Experimental results

CaF2 (anion Frenkel pair, for F) | experimental | Frenkel pair formation energy 62 kcal/mol
BaF2 (anion Frenkel, for F) | experimental | Frenkel pair formation energy 44 kcal/mol
SrF2 | experimental | Frenkel pair formation energy 53 kcal/mol
SrF2 (anion Frenkel pair, for F) | experimental | Frenkel pair formation energy 53 kcal/mol
CaF2 (Fm-3m, fluorite, for F) | experimental | Frenkel pair formation energy 65 kcal/mol